Laboratory data

[experimental] Mo (approximate value, 2623 K): mean surface energy = 2.4 J/m²